Reported measurements

BaO (in Ba vapour, via oxygen vacancies, for O, 1073 to 1573 K) | experimental | activation energy of diffusion 2.8 eV
YH1.92 (high-temperature region above 370 K, from jump frequency, for H) | experimental | activation energy of diffusion 0.438 eV
Fe (α, 0-0.9 at.% C, for C, 293 to 1073 K) | experimental | activation energy of diffusion 0.888 eV
AgI (α, for Ag, 418 to 493 K) | experimental | activation energy of diffusion 0.097 eV
Si (positive vacancy component, for Ga) | experimental | activation energy of diffusion 3.92 eV
Ni (Fm-3m, fcc, first term of two-exponential fit, for Ni, 879 to 1673 K) | experimental | activation energy of diffusion 2.87 eV
ZnO (under 1 atm Zn vapor, for Zn, 1173 to 1298 K) | experimental | activation energy of diffusion 3.17 eV
Si (interstitial Fe, literature value, unstressed, for Fe) | experimental | activation energy of diffusion 0.67 eV